HoNi2B2C was studied experimentally, and its superconducting temperature equals 8.6 K.
Y2PdGe3 (P6/mmm, AlB2 type) was studied experimentally, and its superconducting temperature equals 3 K.
Li2Pt3B (polycrystal) was studied experimentally, and its superconducting temperature equals 2.5 K.
As measured, YBa2(Cu0.985Co0.015)3O7 is found to have a superconducting temperature of 94 K.
MoC0.75 (synthesized at 17 GPa) was studied experimentally, and its superconducting temperature equals 13 K.
PbMo6S8 (PbMo6S8 type) was studied experimentally, and its superconducting temperature equals 15 K.
As measured, Ca4Al2O6Fe2As2 (42622 type, maximum Tc) is found to have a superconducting temperature of 28 K.
LaBa2Cu3O7 (1-2-3, highest reported, depends on processing, oxygen content nominally near 7) was studied experimentally, and its superconducting temperature equals 92 K.
As measured, Hg0.8V0.2Ba2Ca2Cu3O8.3 (1223, as synthesised, midpoint, nominal composition) is found to have a superconducting temperature of 106 K.
Nd1.85Ce0.15CuO3.93 (approximate, electron-doped) was studied experimentally, and its superconducting temperature equals 24 K.
RuBi3 was studied experimentally, and its superconducting temperature equals 4.1 K.
As measured, Ba2Ca4Cu5O12 (0245, highest reported, optimized doping, nominal formula) is found to have a superconducting temperature of 90 K.
As measured, Nb76Zr14Mo6Re4 (bcc) is found to have a superconducting temperature of 7.8 K.
Zr3Si (Ti3P type, tP32) was studied experimentally, and its superconducting temperature equals 0.5 K.
As measured, U6Mn is found to have a superconducting temperature of 2.3 K.
As measured, Nb0.494Zr0.428W0.078 (bcc, quenched; composition converted from wt.% analysis) is found to have a superconducting temperature of 9.1 K.
Tb1.2Mo6S8 (R-3, Chevrel) was studied experimentally, and its superconducting temperature equals 1.6 K.
Bi2Sr2CaCu2O8 (pristine) was studied experimentally, and its superconducting temperature equals 74 K.
As measured, YBa2Cu3O7 (ceramic, oxygen content inferred from Tc) is found to have a superconducting temperature of 90 K.
Mo0.95Hf0.05C0.75 was studied experimentally, and its superconducting temperature equals 14 K.
As measured, Nb (approximate, niobium layers in Nb/Al/Nb tape) is found to have a superconducting temperature of 9.3 K.
As measured, Ti0.405Zr0.595 (P63/mmc, α (equilibrium hcp), annealed) is found to have a superconducting temperature of 1.1 K.
As measured, SnZr3 (Pm-3n, A15) is found to have a superconducting temperature of 0.92 K.
As measured, YBa1.5La0.5Cu3O7.19 (tetragonal 1-2-3, zero resistance) is found to have a superconducting temperature of 26 K.
As measured, YBa2Cu2.7Fe0.3O7 (onset; nominal O7) is found to have a superconducting temperature of 33 K.
As measured, Al (film, oxygen-doped during evaporation, 315 A thick, on sapphire) is found to have a superconducting temperature of 1.8 K.
NbO (NaCl type with vacancies, 25% vacancies) was studied experimentally, and its superconducting temperature equals 1.4 K.
RuW was studied experimentally, and its superconducting temperature equals 7.5 K.
Nb3Si (Pm-3n, A15) was studied experimentally, and its superconducting temperature equals 17 K.
NbC (Fm-3m, rock salt (B1)) was studied experimentally, and its superconducting temperature equals 10 K.
Al5Nb44Ti35V5Zr11 (bcc) was studied experimentally, and its superconducting temperature equals 6.8 K.
La3Se4 was studied experimentally, and its superconducting temperature equals 8.6 K.